Values from experiment

According to lab measurements, PtSn has a melting point of 1324 °C.